Measured properties

formula, source, unit cell
"Ca10La5Ce5(SiO4)12(OH)2 (apatite, OH content disputed)", experimental, "a = 9.51 Å, c = 7 Å"
"Ca(Co0.5W0.5)O3 (perovskite, orthorhombic)", experimental, "a = 5.6 Å, b = 5.43 Å, c = 7.73 Å"
Ga (α), experimental, "a = 4.519 Å, b = 7.66 Å, c = 4.525 Å"
IrO2 (tetragonal), experimental, "a = 4.48 Å, c = 3.14 Å"